| Crystal | Band gap (eV) |
|---|---|
| EuSe | 1.8 |
| Pb₂NbO₂(SeO₃)₂Cl | 3.67 |